What is the band gap of RuAsS? It is around 1.2 eV.

The band gap of Cr5Ru3 is 0 eV, as it is metallic.